## KTaO3 (cubic, 180.3 K)
Measured results
volume thermal expansion coefficient: 12 10⁻⁶/K

## SiO2 (β-quartz, 873 to 1173 K)
Measured results
volume thermal expansion coefficient: -6 10⁻⁶/K

## CuCl (F-43m, zincblende)
Measured results
volume thermal expansion coefficient: 46.2 10⁻⁶/K

## Mg1.8Fe0.2SiO4 (Pnma, olivine, 600 K)
Measured results
volume thermal expansion coefficient: 33.5 10⁻⁶/K

## KTaO3 (cubic, 450 K)
Measured results
volume thermal expansion coefficient: 20.8 10⁻⁶/K

## CaCO3 (78 to 289 K)
Measured results
volume thermal expansion coefficient: 9 10⁻⁶/K

## Mg2SiO4 (Fd-3m, spinel, in vacuum, from Grüneisen-theory fit to measured V/V0, 946 K)
Measured results
volume thermal expansion coefficient: 25.2 10⁻⁶/K

## FeCl3 (195 to 290 K)
Measured results
volume thermal expansion coefficient: 50 10⁻⁶/K

## K0.835Na0.165AlSi3O8 (microcline, 673 K)
Measured results
volume thermal expansion coefficient: 17 10⁻⁶/K

## Mg2Si2O6 (Pbcn, protoenstatite, mean, above 1087 C)
Measured results
volume thermal expansion coefficient: 92.6 10⁻⁶/K

## Pd (273 to 373 K)
Measured results
volume thermal expansion coefficient: 33.12 10⁻⁶/K

## Cr2O3 (R-3c, α-Al2O3 type (trigonal), 293 K)
Measured results
volume thermal expansion coefficient: 19.3 10⁻⁶/K

## Mg2SiO4 (forsterite, 1673 to 1873 K)
Measured results
volume thermal expansion coefficient: 43.9 10⁻⁶/K

## Ag (298 K)
Measured results
volume thermal expansion coefficient: 57.6 10⁻⁶/K

## LaCO3F (P-62c, powder, bastnäsite, 298 K)
Measured results
volume thermal expansion coefficient: 43.2 10⁻⁶/K

## (Mg0.8Fe0.2)2SiO4 (Fd-3m, spinel, in vacuum, from Grüneisen-theory fit to measured V/V0, 923 K)
Measured results
volume thermal expansion coefficient: 27.8 10⁻⁶/K